## Fe78Mo2B20 (amorphous, mean of distribution, metallic glass, for Fe, 298 K)
Lab-measured results
hyperfine field: 22.5 T

## Mg0.75Mn0.5Fe1.75O4 (single spectrum, for Fe, 77 K)
Lab-measured results
hyperfine field: 51 T

## GdRh6Al6 (I4/mmm, ThMn12 type, for Gd)
Lab-measured results
hyperfine field: 18.6 T

## Fe3O4 (magnetite, inner sextet, octahedral Fe2+/Fe3+ site; literature value, for Fe, 298 K)
Lab-measured results
hyperfine field: 46 T